CePt2Sn2 is a metal, with no gap.

Strontium tin oxide has a wider gap (4.16 eV) than Li2SrSnS4 (3.1 eV).

The gap of UPdSn is 0 eV, as it is metallic.